Reported measurements

When KNbO3 (orthorhombic perovskite (mm2), along b) is measured, the static permittivity is 1200.
When Ba0.5Sr0.5TiO3 (film, at 100 kHz, film deposited at 0% OMR (oxygen mixing ratio), 298 K) is measured, the static permittivity is 138.